The accepted value for the bandgap of YMnO₃ is about 1.28 eV.

The accepted value for the bandgap of Na₈Mn₂(Ge₂Se₆)₂ is about 1.95 eV.